As measured, CsBr is found to have a pressure derivative of the bulk modulus of 5.95.

MnS2 (Pa-3, pyrite) was studied experimentally, and its pressure derivative of the bulk modulus equals 5.4.

RbCl (Fm-3m, NaCl structure, adiabatic, dB_S/dP, 298 K) was studied experimentally, and its pressure derivative of the bulk modulus equals 5.48.

As measured, Mg2SiO4 (forsterite) is found to have a pressure derivative of the bulk modulus of 5.

CaO (6-coordinated) was studied experimentally, and its pressure derivative of the bulk modulus equals 4.7.

As measured, Re (P63/mmc, hcp, isothermal, Birch-Murnaghan fit, 298 K) is found to have a pressure derivative of the bulk modulus of 4.3.

As measured, O (solid) is found to have a pressure derivative of the bulk modulus of 4.4.

LiCl (Fm-3m, NaCl structure, adiabatic, dB_S/dP, 298 K) was studied experimentally, and its pressure derivative of the bulk modulus equals 5.42.